- U3Si2 (P4/mbm, β, D5a): Vickers or Knoop hardness (lab-measured) 7.8 GPa
- WC: Vickers or Knoop hardness (lab-measured) 26 GPa
- Si3N4 (P63/m, β): Vickers or Knoop hardness (lab-measured) 17 GPa
- U2N3 (Ia-3, Mn2O3 type): Vickers or Knoop hardness (lab-measured) 4.5 GPa
- WSi2 (I4/mmm, C11b): Vickers or Knoop hardness (lab-measured) 11 GPa
- V3Si (Pm-3n, A15, Cr3Si type): Vickers or Knoop hardness (lab-measured) 15 GPa